Laboratory data

Measurements on EuO (powder, conductive, off-stoichiometric or doped sample) yield a Curie temperature of 129 K.
By experiment, one obtains for YCu3Mn4O12 (Im-3, CaCu3Mn4O12 type) a Curie temperature of 394 K.
Measurements on Sr2FeMoO6 (tetragonal double perovskite) yield a Curie temperature of 436 K.
Measurements on Co2MnSi (Fm-3m, L2_1) yield a Curie temperature of 985 K.